Values from experiment

| composition | unit cell, measured |
|---|---|
| Tl2Ni3PtS6 (hexagonal) | a = 12.36 Å, c = 17.84 Å |
| TbCl3(H2O)6 (298 K) | b = 6.52 Å |
| ZnGa2Se4 (structure assignment uncertain, 298 K) | a = 5.5 Å, c = 10.99 Å |
| Mg12Ce (I4/mmm, tetragonal) | a = 10.3 Å, c = 6 Å |
| Ca(OH)2 (hP3) | a = 3.59 Å |
| Ba(Co0.5W0.5)O3 (perovskite, (NH4)3FeF6 type) | a = 8.1 Å |
| ThMn2Ge2 (I4/mmm, ThCr2Si2 type) | a = 4.08 Å, c = 10.93 Å |
| CoGaInS4 (P-3m1, α-FeGa2S4 type) | a = 3.76 Å, c = 12.18 Å |
| TiH1.905 (δ (fcc)) | a = 4.42 Å |
| Mo50Co30Ge20 | a = 11.14 Å, c = 19.99 Å |
| Hf9Mo4B (hexagonal) | a = 8.58 Å, c = 8.49 Å |
| Li4W4Nb26O77 (powder, monoclinic cell) | a = 29.73 Å, b = 3.82 Å, c = 25.99 Å |
| NbGe2 (P6222, CrSi2 type) | a = 4.97 Å |
| Cs (bcc, probably low temperature) | a = 6.04 Å |
| MoS2Sr0.11(NH3)0.4 | a = 3.2 Å |
| BaBr2 (PbCl2 type) | a = 9.84 Å, b = 8.25 Å, c = 4.95 Å |
| KVOPO4 | a = 12.82 Å, b = 6.39 Å, c = 10.56 Å |
| HoB6O9(OH)3 (R3c) | a = 8.38 Å, c = 20.63 Å |
| SbSeI (orthorhombic, paraelectric, Pnam setting) | a = 8.69 Å, b = 10.39 Å, c = 4.15 Å |
| NbCr2O5F (tetragonal, tripled c axis) | a = 4.7 Å, c = 9.18 Å |
| Mg0.9906Co0.0094O (powder, 294 K) | a = 4.21 Å |
| Ba3Ce2(CO3)5F2 (cebaite-(Ce)) | a = 21.42 Å |
| ZnV2O4 (Fd-3m, spinel) | a = 8.41 Å |
| Pb(UO2)2(PO4)2(H2O)3 (dewindtite) | a = 16.05 Å, c = 13.64 Å |
| ThSe2 (PbCl2 type, Pmnb setting) | a = 4.42 Å |
| CaCu5 (P6/mmm, CaCu5 type) | a = 5.08 Å, c = 4.08 Å |
| Cu4Sn (δ) | a = 17.96 Å |
| FeIn2S4 (Fd-3m, indite, disordered cation model) | a = 10.62 Å |
| KC8 | a = 4.95 Å, c = 21.38 Å |
| Rb0.8K0.95Pt(CN)4(H2O)1.5 (monoclinic) | a = 10.42 Å, b = 32.95 Å, c = 11.67 Å |
| MgO (powder, calcined from magnesium chloride at 900 C, 80 nm crystallites) | a = 4.21 Å |
| Pb2SnO4 (P42/mbc, Pb3O4 type) | a = 8.72 Å, c = 6.3 Å |